Measured properties

composition & method & linear thermal expansion coefficient [10⁻⁶/K] \\
\hline
U (γ, 1043 to 1402 K) & experiment & 18 \\
BaTiO3 (orthorhombic, pseudocubic cell axis, along b, 174 to 277 K) & experiment & 28.4 \\
Lu (P63/mmc, A3 (hP2), along c, 297 K) & experiment & 20 \\
C (graphite, in the basal plane, 600 K) & experiment & -0.18 \\
Ni (273 to 373 K) & experiment & 14.1 \\
H2O (ice I, in the basal plane, 193 to 213 K) & experiment & 40 \\
Cu (500 K) & experiment & 18 \\
SiO2 (amorphous, silica fiber, 99.999 wt% SiO2) & experiment & 0.54 \\
Al2O3 & experiment & 7.6 \\
Cr (Im-3m, bcc, 298 to 773 K) & experiment & 8.85 \\
LiF (1100 K) & experiment & 66.7 \\
Mg (in the basal plane, 100 K) & experiment & 15 \\
ZrC (298 to 2273 K) & experiment & 7.65 \\
Zr (298 K) & experiment & 5.2 \\
Fe0.813Al0.187 (10 wt% Al, well-annealed, provisional value, 1300 K) & experiment & 20.7 \\
Sm2Zr2O7 (1473 K) & experiment & 10.8 \\
La (averaged over directions, 100 K) & experiment & 3.3 \\
Ge (150 K) & experiment & 4 \\
Si (75 K) & experiment & -0.5 \\
Ti (123 K) & experiment & 5 \\
Al2O3 (R-3c, ceramic, corundum, 99 wt% alumina ceramic) & experiment & 6.7 \\
Si3N4 (P31c, α, approximate mean value, 0 to 1300 K) & experiment & 3 \\
Mo2C (β, 298 to 1273 K) & experiment & 6.15 \\
Zr2(WO4)(PO4)2 (along a, 60 to 300 K) & experiment & -7.9 \\